Experimental results

- Ce2Ni7: magnetic order (measured) ferromagnetic
- YBa2Cu3O6 (tetragonal, moments on Cu2 plane sites): magnetic order (measured) antiferromagnetic
- FeSiO3 (ferrosilite): magnetic order (measured) antiferromagnetic
- CeMg (CsCl type): magnetic order (measured) antiferromagnetic
- Mn3Ge (noncollinear): magnetic order (measured) antiferromagnetic
- UGeTe: magnetic order (measured) antiferromagnetic
- TlYSr2Cu2O7: magnetic order (measured) antiferromagnetic
- Ho0.24Y2.76Fe5O12 (garnet): magnetic order (measured) ferrimagnetic
- CsMnBr3 (120 degree triangular structure): magnetic order (measured) antiferromagnetic
- GdNi (CrB type): magnetic order (measured) ferromagnetic
- DyVO3 (perovskite): magnetic order (measured) antiferromagnetic
- Cd0.5Ni0.5Fe2O4: magnetic order (measured) ferrimagnetic
- CdPdF4 (Pa-3, CaF2 variant): magnetic order (measured) antiferromagnetic
- SmRu4P12 (filled skutterudite, 154Sm-enriched, q = (1,0,0), with octupolar order): magnetic order (measured) antiferromagnetic
- BiCoO3 (P4mm, tetragonal perovskite): magnetic order (measured) antiferromagnetic
- LaMn2Ge2 (I4/mmm, ThCr2Si2 type): magnetic order (measured) ferromagnetic
- NdMnO3 (perovskite, A-type): magnetic order (measured) antiferromagnetic
- Rb2CuCl4(H2O)2 (P42/mnm, K2CuCl4·2H2O type): magnetic order (measured) ferromagnetic
- LaOFeAs: magnetic order (measured) antiferromagnetic
- Y(Co0.85Al0.15)2 (Laves phase, weak itinerant ferromagnet): magnetic order (measured) ferromagnetic
- Ca3CoMnO6 (up-up-down-down collinear chains): magnetic order (measured) antiferromagnetic
- LiMnAs: magnetic order (measured) antiferromagnetic
- Bi2NiMnO6 (B-site ordered double perovskite): magnetic order (measured) ferromagnetic
- NdN: magnetic order (measured) ferromagnetic
- Fe7S8 (monoclinic 4c pyrrhotite, nominal composition, variable stoichiometry): magnetic order (measured) ferrimagnetic
- Pd0.95Gd0.05: magnetic order (measured) ferromagnetic
- Zn0.978Mn0.022O (film): magnetic order (measured) ferromagnetic
- Fe1.2Co0.8P: magnetic order (measured) ferromagnetic
- TbMnO3: magnetic order (measured) antiferromagnetic
- Dy (moment along a-axis): magnetic order (measured) ferromagnetic
- Tb (planar, below helical phase): magnetic order (measured) ferromagnetic
- Fe0.7Al0.3 (powder, bcc, mechanically alloyed, disordered, nanocrystalline, 298 K): magnetic order (measured) ferromagnetic